When Ti0.185Mn0.815 (R-3m, TiMn4, rhombohedral (hexagonal axes)) is measured, the unit cell is a = 11.003 Å, c = 19.446 Å.
Researchers measured Ba3(B3O6)2 (R3c, β) and found that its unit cell is c = 12.729 Å.
Researchers measured La0.75Gd0.5Sc2.75(BO3)4 (R32, huntite type, nominal starting composition) and found that its unit cell is a = 9.791 Å, c = 7.952 Å.
When N2H6SO4 is measured, the unit cell is a = 8.251 Å, b = 9.159 Å, c = 5.532 Å.